Reported measurements

DyPdSn (Pnma, TiNiSi type) | experimental | magnetic order antiferromagnetic
Fe3C (cohenite) | experimental | magnetic order ferromagnetic
Cr0.9Ni0.1Te (P63/mmc, polycrystal, NiAs type) | experimental | magnetic order ferromagnetic
BaFe12O19 (magnetoplumbite type) | experimental | magnetic order ferrimagnetic
TbMo6Se8 (Chevrel phase) | experimental | magnetic order antiferromagnetic
GdSb (NaCl type) | experimental | magnetic order antiferromagnetic
Tb2O2Bi (pristine, no excess oxygen) | experimental | magnetic order antiferromagnetic
EuTiO2.93H0.07 (cubic perovskite) | experimental | magnetic order ferromagnetic
GdPdSb | experimental | magnetic order antiferromagnetic
Yb2Ge2O7 (polycrystal, pyrochlore) | experimental | magnetic order antiferromagnetic
NiCr2O4 (Fd-3m, cubic spinel) | experimental | magnetic order ferrimagnetic
Bi0.5Sr0.5MnO3 (ceramic, tetragonal, pseudomonoclinic perovskite subcell) | experimental | magnetic order antiferromagnetic
LiErF4 | experimental | magnetic order antiferromagnetic
CrNaS2 (4 K) | experimental | magnetic order antiferromagnetic
Cs3C60 (Pm-3n, A15, ambient pressure) | experimental | magnetic order antiferromagnetic
CoBr2(H2O)2 (C2/m, metamagnet) | experimental | magnetic order antiferromagnetic
TiBe1.6Cu0.4 | experimental | magnetic order ferromagnetic
SmOs2 (P63/mmc, C14 Laves) | experimental | magnetic order ferromagnetic
ErRh4B4 (below re-entrant transition from superconducting state) | experimental | magnetic order ferromagnetic
KMnCl3 (Pnma, orthorhombic, helical) | experimental | magnetic order antiferromagnetic
FePt3 (chemically disordered, random Fe and Pt site occupation) | experimental | magnetic order ferromagnetic
ErRh4B4 (tetragonal, ground state, below re-entrant superconducting transition) | experimental | magnetic order ferromagnetic
UPt3 (coexists with superconductivity) | experimental | magnetic order antiferromagnetic
ScFe4Al8 (I4/mmm, ThMn12 type, Fe sublattice, possible spin-glass state at lower temperature) | experimental | magnetic order antiferromagnetic